Measurements on AlSb (undoped, p-type, 77 K) yield a hole mobility of 2000 cm²/(V s).

By experiment, one obtains for Hg0.73Cd0.27Te (film, 2.3e+17 carriers per cm³, p-type, As-doped, MOCVD layer on GaAs, Hall, 77 K) a hole mobility of 277 cm²/(V s).

Measurements on Pb0.8Sn0.2Te (6.2e+19 carriers per cm³, p-type, undoped, Hall, 77 K) yield a hole mobility of 400 cm²/(V s).

Measurements on C (Fd-3m, diamond, purest material, drift, 300 K) yield a hole mobility of 1600 cm²/(V s).

By experiment, one obtains for GaAs (film, 1.6e+18 carriers per cm³, p-type, MLE grown at 500 C, 257.3 nm laser irradiation, Hall) a hole mobility of 84 cm²/(V s).

Measurements on ZnAs2 (300 K) yield a hole mobility of 10 cm²/(V s).

Measurements on GaN (film, 2e+16 carriers per cm³, Mg-doped p-type, LEEBI-activated, approximate, Hall, 298 K) yield a hole mobility of 8 cm²/(V s).

Measurements on Si (maximum value, 300 K) yield a hole mobility of 450 cm²/(V s).